Experimental results

SiC (84R) | measured | unit cell a = 3.073 Å, c = 211.12 Å
SrO (Fm-3m, rocksalt, 298 K) | measured | unit cell a = 5.16 Å